Experiments find that GdZn (Pm-3m, powder, CsCl type, 302 K) has a density of 7.923 g/cm³.

Experiments find that NiTe2 (P-3m1, powder, CdI2 type, X-ray density) has a density of 7.74 g/cm³.